Values from experiment

As measured, Mn4Fe2(PO4)4(OH)2(H2O)8 (P2/c, jahnsite-(MnMnMn)) is found to have a density of 2.9 g/cm³.
Na2SiO3(H2O)9 was studied experimentally, and its density equals 1.646 g/cm³.